Laboratory data

compound & method & band gap [eV] \\
\hline
Sb2Se3 (orthorhombic, approximate, 0 K) & experiment & 1.2 \\
KBr (Fm-3m, rocksalt, direct, Γ15(3/2)-Γ1 interband threshold, optical absorption, 80 K) & experiment & 7.8 \\
GaN (P63mc, wurtzite, 0 K) & experiment & 3.51 \\
AgAlTe2 (I-42d, chalcopyrite, 300 K) & experiment & 2.27 \\